Experimental results

According to lab measurements, U (polycrystal, α, 107 K) has a unit cell of a = 2.84 Å, b = 5.865 Å, c = 4.94 Å.

According to lab measurements, Nd3Ni29Si4B10 (P4/nmm, 298 K) has a unit cell of c = 7.873 Å.

In the laboratory, Na2LiCuF6 (cryolite type) shows a unit cell of a = 5.314 Å, b = 5.424 Å, c = 7.528 Å.

According to lab measurements, K4Pt2(P2O5H2)4Cl2(H2O)2 has a unit cell of a = 9.426 Å, b = 9.534 Å, c = 8.743 Å.

According to lab measurements, EuSi2 (I41/amd, α-ThSi2 type) has a unit cell of a = 4.304 Å, c = 13.66 Å.

In the laboratory, Cu3As (I-43d, domeykite (α), cubic) shows a unit cell of a = 9.6 Å.

In the laboratory, Ag2ZnSnS4 (tetragonal) shows a unit cell of a = 5.814 Å.

According to lab measurements, DyBa2Cu3O6.82 (orthorhombic, as grown under 1 atm O2) has a unit cell of a = 3.828 Å, b = 3.889 Å, c = 11.668 Å.

In the laboratory, BaZrO3 (perovskite) shows a unit cell of a = 4.19 Å.

According to lab measurements, K3Ni(NO2)6 has a unit cell of a = 10.49 Å.

In the laboratory, NH4Mg(H2O)6Cl3 (perovskite, distorted perovskite, multiple cell) shows a unit cell of a = 13.3 Å, b = 6.66 Å, c = 6.68 Å.

According to lab measurements, Na2Ca14Si22Al2O58(OH)8(H2O)6 (P-3, reyerite) has a unit cell of a = 9.765 Å, c = 19.067 Å.

According to lab measurements, Mg2Al4Si5O18 (P6/mcc, indialite) has a unit cell of a = 9.8 Å, c = 9.35 Å.

According to lab measurements, Yb2O3 (rare earth C) has a unit cell of a = 10.43 Å.

In the laboratory, Pb10(AsO4)6Cl2 (apatite) shows a unit cell of c = 7.46 Å.

According to lab measurements, Sr3Gd(PO4)3 (I-43d, powder, eulytite) has a unit cell of a = 10.114 Å.